Reported measurements

compound	unit cell (measured)
TbPO4 (I41/amd, zircon)	a = 6.94 Å, c = 6.07 Å
CsNH2 (P4/nmm, tetragonal)	a = 5.64 Å, c = 4.2 Å
Ba8.01Ga16.57Sn28.62Sb0.81 (I-43m, 1.4e+19 carriers per cm³, type-VIII clathrate, 300 K)	a = 11.57 Å
BiVO4 (monoclinic (ms-BiVO4))	a = 5.2 Å, b = 11.7 Å, c = 5.09 Å
NaBi (P4/mmm, tetragonal)	a = 3.47 Å, c = 4.81 Å
NiRh2Te4 (trigonal, 298 K)	a = 3.97 Å
Cr3C2 (orthorhombic)	a = 2.82 Å, b = 5.52 Å, c = 11.46 Å
Mg2Pr4Ti3Si4O22	a = 13.57 Å, b = 5.64 Å, c = 11.66 Å
PuB2 (hexagonal)	a = 3.19 Å
Mg2Pb (300 K)	a = 6.86 Å
ZrO2 (monoclinic (baddeleyite))	a = 5.17 Å, b = 5.23 Å, c = 5.34 Å
Ag0.93Cu1.07S (hexagonal (II), 373 K)	a = 4.14 Å, c = 7.11 Å
MnCl2 (R-3m, scacchite, 298 K)	a = 3.71 Å, c = 17.59 Å
U2N3 (β, hexagonal)	a = 3.69 Å, c = 5.83 Å
(S5N5)4As8Cl28(S4N4)2 (P-421c)	a = 15.97 Å, c = 15.2 Å
La2O3 (hexagonal, precipitate in Ti alloy)	a = 3.94 Å, c = 6.14 Å
CeNi12B6 (298 K)	b = 7.41 Å
Fe2(NiO)2(BO3)2 (warwickite type)	a = 9.14 Å, b = 9.35 Å, c = 3.05 Å
Fe0.95Cu0.05NbO4 (polycrystal, monoclinic, nominal composition, 298 K)	a = 4.65 Å, b = 5.62 Å, c = 4.99 Å
Ge3Sn2CaNa2O12 (Ia-3d, powder, garnet)	a = 12.43 Å
P3N3F6 (cyclic trimer)	a = 6.95 Å, b = 12.19 Å, c = 8.72 Å
Pb3Bi2S6 (lillianite, synthetic)	a = 13.52 Å, b = 20.61 Å, c = 4.11 Å
SnSe (Pnma, axis setting with b > c, 300 K)	b = 4.44 Å, c = 4.13 Å
Mn4Ta2O9 (hexagonal, Mn4Nb2O9 type)	a = 5.34 Å, c = 14.33 Å
Ba2RhUO6 (hexagonal ordered perovskite)	a = 5.84 Å, c = 14.9 Å
Hf (β, cubic, high-temperature phase, stable above 2033 K)	a = 3.62 Å
Ba0.5Sr1.5Zn2Fe12O22 (R-3m, powder, Y-type hexaferrite, sol-gel auto-combustion sample, 298 K)	a = 5.85 Å, c = 43.55 Å
AgIO4 (I41/a, tetragonal)	a = 5.37 Å, c = 12.09 Å
Cu8.4Fe1.2Bi10.8S22 (Phase Z, monoclinic)	a = 17.48 Å, b = 3.9 Å, c = 12.87 Å
NaCdMg2F7 (Fd-3m, pyrochlore)	a = 10.2 Å
CuCe5S8 (I-43d, Th3P4 type)	a = 8.62 Å
VB (TaB type)	a = 3.06 Å, b = 8.04 Å, c = 2.97 Å